Q: What density has been measured for SrBi4Ti4O15 (Cmc21, ceramic, orthorhombic, four-layer bismuth layer structure, X-ray density)?
A: 7.4 g/cm³.

Q: What density has been measured for KInSn2S6 (trigonal, calculated from X-ray cell)?
A: 3.5 g/cm³.

Task: give the experimental result for Sn (metallic).
Answer: density 7.3 g/cm³

Q: What density has been measured for FeO (wüstite)?
A: 5.9 g/cm³.

Q: What density has been measured for EuSm2Se4 (I-43d, Th3P4 type)?
A: 7.2 g/cm³.

Task: give the experimental result for KAlSi3O8 (sanidine).
Answer: density 2.5 g/cm³

Q: What density has been measured for ZrSi?
A: 5.5 g/cm³.

Q: What density has been measured for LiH (7Li isotope, 298 K)?
A: 0.78 g/cm³.

Task: give the experimental result for La2CaB10O19.
Answer: density 3.7 g/cm³

Q: What density has been measured for TbBr3?
A: 4.7 g/cm³.

Q: What density has been measured for SiO2 (cristobalite, listed as specific gravity)?
A: 2.3 g/cm³.

Q: What density has been measured for PuO2 (298 K)?
A: 11 g/cm³.

Task: give the experimental result for CsBH4 (fcc, 298 K).
Answer: density 2.4 g/cm³

Task: give the experimental result for SiO2 (Fd-3m, α-cristobalite (high-temperature form)).
Answer: density 2.2 g/cm³

Task: give the experimental result for ZrS2 (P-3m1).
Answer: density 3.8 g/cm³

Q: What density has been measured for Na2Fe5Si8O22(OH)2 (riebeckite, mineral, specific gravity)?
A: 3.4 g/cm³.